Measured properties

According to lab measurements, SiO2 (amorphous, at 2 GHz) has a static permittivity of 3.8.
According to lab measurements, MgO (at 100 Hz, 298 K) has a static permittivity of 9.7.
According to lab measurements, NaNO2 (along c, 298 K) has a static permittivity of 8.
In the laboratory, Al2O3 (ceramic, at 1 MHz, 99.5% pure substrate ceramic) shows a static permittivity of 9.9.
In the laboratory, Ba0.77Ca0.23TiO3 (perovskite, along c, 298 K) shows a static permittivity of 230.
According to lab measurements, Cd0.8Zn0.2Te (298 K) has a static permittivity of 11.
According to lab measurements, SiO2 (amorphous, fused silica, 293 K) has a static permittivity of 3.8.
According to lab measurements, MgAl2O4 (Fd-3m, spinel, at 35 GHz, 296 K) has a static permittivity of 9.2.